composition, source, unit cell
"Pr1.11Fe4B4 (rare-earth sublattice subcell of composite structure, 298 K)", experimental, c = 3.529 Å
CaSi (Bc), experimental, "a = 3.91 Å, b = 4.59 Å, c = 10.8 Å"
"Ti2ZrHf0.5VNb0.5Al0.75 (Pm-3m, polycrystal, B2, as-cast, arc-melted)", experimental, a = 3.309 Å
EuGa (triclinic cell), experimental, "a = 5.878 Å, b = 6.293 Å, c = 6.546 Å"
"Ca3SiO5 (powder, T2, high-temperature polymorph, C-1 cell)", experimental, "a = 24.528 Å, b = 14.27 Å, c = 25.298 Å"
"Rb2TiBr6 (Fm-3m, powder, K2PtCl6 type)", experimental, a = 10.39 Å
"GaN (P63mc, wurtzite)", experimental, "a = 3.18 Å, c = 5.17 Å"
TlTe (body-centred tetragonal), experimental, "a = 12.95 Å, c = 6.18 Å"
"Gd (P63/mmc, hcp, 349 K)", experimental, "a = 3.639 Å, c = 5.777 Å"
"GaSb (F-43m, zincblende, 77 K)", experimental, a = 6.095 Å
"MgMnO3 (R-3, ilmenite, 298 K)", experimental, "a = 4.945 Å, c = 13.73 Å"
"PdSe2 (orthorhombic, deformed pyrite type)", experimental, c = 7.691 Å
"BaFeO2.67 (powder, hexagonal perovskite, 298 K)", experimental, "a = 5.684 Å, c = 13.925 Å"
"La4Ba2Cu2O10 (P4/mbm, 422 phase, tetragonal)", experimental, "a = 6.845 Å, c = 5.864 Å"
SrB5O7F3, experimental, "a = 10.016 Å, b = 8.654 Å, c = 8.103 Å"
"KNbO3 (powder, orthorhombic)", experimental, "a = 5.697 Å, b = 3.971 Å, c = 5.721 Å"
Ca2MnAl2(SiO4)(Si2O7)O(OH) (piemontite), experimental, "a = 8.843 Å, b = 5.664 Å, c = 10.15 Å"
K3Ir(NO2)6 (J2_1 or related), experimental, a = 10.6 Å
"RhSbSe (pyrite-type derivative, ordered, 298 K)", experimental, a = 6.176 Å
CaAl2Si2O8(H2O)4 (gismondite), experimental, "a = 9.8 Å, b = 10 Å, c = 10.6 Å"
LiVO2 (O3), experimental, "a = 2.83 Å, c = 14.87 Å"
"In0.295Ga0.705As (film, in-plane, nearly relaxed epilayer on GaAs)", experimental, a = 5.767 Å
"BeMg2Al6O12 (R-3m, magnesiotaaffeite-6N'3S (musgravite-18R))", experimental, "a = 5.682 Å, c = 41.15 Å"
"Mg(UO2)2(PO4)2(H2O)10 (I4/mmm, saléeite)", experimental, "a = 7.01 Å, c = 19.84 Å"
Tl0.5Pb0.5Sr2CuO5 (P4/mmm), experimental, "a = 3.738 Å, c = 9.01 Å"
"Fe (powder, bcc α, in ball-milled Fe-Cr powder mixture)", experimental, a = 2.866 Å
"NaNb3O8 (powder, orthorhombic, Pbam or Pba2)", experimental, "a = 12.372 Å, b = 37.1 Å, c = 3.954 Å"
YBa2Cu3O7 (orthorhombic distorted perovskite), experimental, c = 11.675 Å
"Nb3Ge0.83Si0.17 (Pm-3n, film, A15, before room-temperature aging)", experimental, a = 5.135 Å
"Cs2LiDyCl6 (Fm-3m, elpasolite (cubic K2NaAlF6 type))", experimental, a = 10.487 Å
TiBr4 (cubic), experimental, a = 11.272 Å
B0.82C0.18N (hexagonal), experimental, "a = 2.51 Å, c = 6.66 Å"